Values from experiment

UB12 (diffraction) was studied experimentally, and its Debye temperature equals 740 K.

Ca0.07Ba0.23Co3.95Ni0.05Sb12 (Im-3, polycrystal, skutterudite, 96% dense, elastic, 298 K) was studied experimentally, and its Debye temperature equals 311 K.